Reported measurements

CaBi3 (half of normal resistance lost) was studied experimentally, and its superconducting temperature equals 2 K.

As measured, V3Ga (zero field) is found to have a superconducting temperature of 15 K.

As measured, Pd2As (β) is found to have a superconducting temperature of 1.71 K.

As measured, Nb3Pb (Pm-3n, A15) is found to have a superconducting temperature of 8 K.

As measured, Ba2ErCu3O7 (orthorhombic 1-2-3 perovskite, transition midpoint; oxygen content printed as 6+x, O7 nominal) is found to have a superconducting temperature of 87 K.

HgBa2Ca2Cu3O8 (Hg1223, optimally doped) was studied experimentally, and its superconducting temperature equals 135 K.

As measured, RbHgC8 (stage 2 graphite intercalation compound) is found to have a superconducting temperature of 1.44 K.

As measured, Pt3Ta7 (D8_b) is found to have a superconducting temperature of 1.5 K.

Zr (P63/mmc, α) was studied experimentally, and its superconducting temperature equals 0.72 K.

CoHf2 (Fd-3m, E9_3) was studied experimentally, and its superconducting temperature equals 0.56 K.

Mo0.23Re0.77 (χ) was studied experimentally, and its superconducting temperature equals 9.3 K.

As measured, TlBa2Ca3Cu4O11 (Tl1234) is found to have a superconducting temperature of 123 K.

As measured, PdSb2 (C2) is found to have a superconducting temperature of 1.25 K.

GdBa2Cu3O7 (approximate) was studied experimentally, and its superconducting temperature equals 90 K.

Pt0.222V0.778 (Pm-3n, A15) was studied experimentally, and its superconducting temperature equals 0.98 K.

As measured, Bi1.6Pb0.4Sr2Ca2Cu3O10 (orthorhombic) is found to have a superconducting temperature of 107 K.

La1.92Sr0.08CuO4 (powder) was studied experimentally, and its superconducting temperature equals 26.5 K.

Pb2Sr2Pr0.5Ca0.5Cu3O8 was studied experimentally, and its superconducting temperature equals 60 K.

As measured, ZrV2 (Fd-3m, C-15) is found to have a superconducting temperature of 9.6 K.

Rb2KC60 (fcc, sample 1 of 2, nominal composition) was studied experimentally, and its superconducting temperature equals 24.4 K.

As measured, Cr3Ru (Pm-3n, Cr3Si type, sintered) is found to have a superconducting temperature of 3.3 K.

As measured, YBa2Cu3O7 (nominal formula, oxygen-deficient O7-x) is found to have a superconducting temperature of 93 K.

K2RbC60 was studied experimentally, and its superconducting temperature equals 23 K.

UPt3 (hexagonal, lower of two superconducting transitions) was studied experimentally, and its superconducting temperature equals 0.53 K.

BaFe2(As0.6P0.4)2 (film, unpatterned film, nominal target composition, epitaxial on MgO) was studied experimentally, and its superconducting temperature equals 27 K.

As measured, MgZn (oP4 (AuCd)) is found to have a superconducting temperature of 0.9 K.

LaBa2Cu3O7 (123, first synthesis, La/Ba site exchange likely) was studied experimentally, and its superconducting temperature equals 80 K.

YBa2Cu3O6.49 (polycrystal, orthorhombic, transition midpoint) was studied experimentally, and its superconducting temperature equals 37 K.

BaPb0.75Sb0.25O3 (approximate) was studied experimentally, and its superconducting temperature equals 3.5 K.

As measured, Pr1.85Th0.15CuO4 (I4/mmm, T', onset, slightly oxygen deficient (O4-y)) is found to have a superconducting temperature of 23 K.

As measured, Bi2Sr2Ca2Cu3O10 (polycrystal, Bi2223, transition in mixed-phase Bi-Sr-Ca-Cu-O specimen) is found to have a superconducting temperature of 105 K.

Nb0.75Zr0.25 was studied experimentally, and its superconducting temperature equals 10.6 K.